When Ca3Si(SO4)2(OH)6(H2O)12 (kottenheimite, hexagonal) is measured, the unit cell is a = 11.155 Å, c = 10.57 Å.

When Ba5Sb3 (P63/mcm, Mn5Si3 type) is measured, the unit cell is a = 9.97 Å, c = 7.73 Å.

Researchers measured Ag2CdGeS4 (orthorhombic, Pmn2_1) and found that its unit cell is b = 6.849 Å.

When YbAlZn9O12 (R-3m, (1,9)-type) is measured, the unit cell is a = 3.28 Å, c = 87.11 Å.

Researchers measured NH4Sm(SO4)2(H2O)4 (monoclinic) and found that its unit cell is a = 6.582 Å, b = 18.886 Å, c = 8.736 Å.

Researchers measured ReO3 (cubic) and found that its unit cell is a = 3.748 Å.

Researchers measured Ga2TiO5 (pseudobrookite, Cmcm setting, 293 K) and found that its unit cell is a = 3.617 Å, b = 9.82 Å, c = 10.005 Å.

Researchers measured K0.333(NH4)0.667H2PO4 (288 to 298 K) and found that its unit cell is a = 7.482 Å, c = 7.375 Å.

When Gd3Co (Fe3C type) is measured, the unit cell is a = 7.031 Å, b = 9.496 Å, c = 6.302 Å.

Researchers measured Sr2(Ta0.88Nb0.12)2O7 (1073 K) and found that its unit cell is a = 3.975 Å, b = 27.393 Å, c = 5.739 Å.

Researchers measured Ti3Se4 (Cr3Se4 type) and found that its unit cell is c = 12.04 Å.

When Cr3PC (filled Re3B type) is measured, the unit cell is a = 3.054 Å, b = 9.704 Å, c = 7.299 Å.

Researchers measured FeBO3 (R-3c, powder, calcite type, 873 K) and found that its unit cell is a = 4.669 Å, c = 14.654 Å.

When Nb0.6Mo0.4S2 (R3m, 3R) is measured, the unit cell is a = 3.25 Å, c = 18.01 Å.

Researchers measured NaSiON and found that its unit cell is a = 5.346 Å, b = 7.186 Å, c = 4.823 Å.

When HgIn2Te4 (I-42m, defect stannite) is measured, the unit cell is a = 6.186 Å, c = 12.37 Å.